In the laboratory, Al2O3 (trigonal, along c) shows a longitudinal speed of sound of 11.15 km/s.
In the laboratory, Se (amorphous) shows a longitudinal speed of sound of 1.83 km/s.
In the laboratory, H2O (polycrystal, ice, natural ice sheet, field measurement, 241.95 K) shows a longitudinal speed of sound of 3.85 km/s.
In the laboratory, Ag3AsS3 (along [001]) shows a longitudinal speed of sound of 2.65 km/s.
According to lab measurements, PbS (galena, mean value for mineral) has a longitudinal speed of sound of 3.77 km/s.
According to lab measurements, Cd (hcp) has a longitudinal speed of sound of 3.142 km/s.
In the laboratory, Al2O3 (corundum, isotropic average from elastic moduli, 298 K) shows a longitudinal speed of sound of 10.83 km/s.
According to lab measurements, Zn (hcp) has a longitudinal speed of sound of 4.11 km/s.
According to lab measurements, Bi (bulk (plate) velocity) has a longitudinal speed of sound of 2.18 km/s.
In the laboratory, Y3Al5O12 (along [100]) shows a longitudinal speed of sound of 8.53 km/s.
According to lab measurements, PbNb2O6 (ceramic, thickness direction of transducer element) has a longitudinal speed of sound of 2.75 km/s.
According to lab measurements, Mg0.86Fe0.14SiO3 (orthopyroxene, along c) has a longitudinal speed of sound of 7.865 km/s.
In the laboratory, SiO2 (amorphous, isotropic glass) shows a longitudinal speed of sound of 5.95 km/s.
According to lab measurements, Fe0.92O (Fm-3m, rock salt, Hill average from single-crystal constants, 298 K) has a longitudinal speed of sound of 6.538 km/s.
According to lab measurements, Ca5(PO4)3F (fluorapatite, isotropic polycrystalline average) has a longitudinal speed of sound of 6.8 km/s.
According to lab measurements, Mg0.85Fe0.15SiO3 (orthopyroxene, along [010]) has a longitudinal speed of sound of 7.043 km/s.
In the laboratory, KCl (isotropic average from single-crystal constants, 300 K) shows a longitudinal speed of sound of 3.92 km/s.
In the laboratory, W (cubic, along [100], 298 K) shows a longitudinal speed of sound of 5.11 km/s.
According to lab measurements, Mg0.8Fe0.2SiO3 (orthopyroxene) has a longitudinal speed of sound of 7.78 km/s.
According to lab measurements, SiO2 (quartz, average for zero-porosity isotropic aggregate) has a longitudinal speed of sound of 6.06 km/s.
In the laboratory, TeO2 (P41212, paratellurite, along [101]) shows a longitudinal speed of sound of 3.64 km/s.
In the laboratory, Al2SiO5 (kyanite, along [001]) shows a longitudinal speed of sound of 9.88 km/s.
According to lab measurements, Mg2SiO4 (forsterite, along [110]) has a longitudinal speed of sound of 8.819 km/s.
According to lab measurements, PbI2 (P-3m1, CdI2 type, Hill average from single-crystal constants, 298 K) has a longitudinal speed of sound of 1.975 km/s.
In the laboratory, NaAlSi2O6 (C2/c, pyroxene (jadeite)) shows a longitudinal speed of sound of 8.76 km/s.
According to lab measurements, LiAlSi2O6 (spodumene, average over directions, extrapolated from high pressure to atmospheric, natural crystal) has a longitudinal speed of sound of 9.2 km/s.
According to lab measurements, AlB12 has a longitudinal speed of sound of 11.8 km/s.
According to lab measurements, Re has a longitudinal speed of sound of 5.33 km/s.
In the laboratory, KMg3AlSi3O10(OH)2 (phlogopite, sample of density 2.80 g/cm3, along [100]) shows a longitudinal speed of sound of 7.94 km/s.
According to lab measurements, CaO (isotropic average from elastic moduli, 1200 K) has a longitudinal speed of sound of 7.64 km/s.
In the laboratory, La0.75Fe3CoSb12 (Im-3, skutterudite, over 95% dense, 298 K) shows a longitudinal speed of sound of 4.48 km/s.
In the laboratory, Si (anisotropic) shows a longitudinal speed of sound of 9 km/s.